| formula | heat capacity [J/(mol K)], experimental |
|---|---|
| Li3N (298 K) | 75 |
| SiC (extrapolated from 294.6 K, 300 K) | 27 |